compound, source, density [g/cm³]
"Ti0.706V0.294 (Im-3m, β (bcc))", measured, 4.929
"Fe (99.97% pure, 293 K)", measured, 7.87
AgReO4, measured, 6.933
"Na2Ga2SnSSe5 (orthorhombic, calculated from X-ray cell)", measured, 4.07
"C (Fd-3m, diamond, transparent natural crystals)", measured, 3.52
Si (face-centred cubic), measured, 2.33
"Ar (solid, solid argon)", measured, 1.8
Cu5LuSe4 (hexagonal), measured, 6.75
"Al6Si2O13 (mullite, approximate)", measured, 3.2
KNH2, measured, 1.62
Pb (solid at the melting point), measured, 11
Eu2O3 (cubic), measured, 7.27
"AgInSnS4 (Fd-3m, spinel)", measured, 4.923
"Al (Fm-3m, fcc, 298 K)", measured, 2.7
"PbS (polycrystal, galena, natural, dense granular fragments)", measured, 7.562
Ag3Sn (aged filings), measured, 9.83
TiTe2 (P-3m1), measured, 6.24
FeSb2S4 (berthierite), measured, 4.64
"Al2O3 (ceramic, hot pressed)", measured, 3.98
U0.8Pu0.2O2 (theoretical density), measured, 11.04
"Fe (polycrystal, Armco iron, 275 um grains)", measured, 7.88
"Cu (polycrystal, commercial-purity wrought copper (Cu-ETP/Cu-FRHC), 293 K)", measured, 8.9
MgAlBO4 (sinhalite), measured, 3.5
Fe0.51Ni0.49 (nominal 50% Ni by weight), measured, 8.25
"MnCr2O4 (Fd-3m, spinel)", measured, 4.9
"MgAl2O4 (spinel, specific gravity of natural gem spinel)", measured, 3.6
Pb5(AsO4)3Cl (mimetesite), measured, 7.28
Ba3Ni2Fe24O41 (Z-type hexaferrite), measured, 5.38
"GaSe (hexagonal, layered)", measured, 5.03
SmCl3(H2O)6 (triclinic), measured, 2.383
"Y3Al5O12 (Ia-3d, garnet, 300 K)", measured, 4.56
"Cu3BiS3 (P212121, wittichenite)", measured, 6.19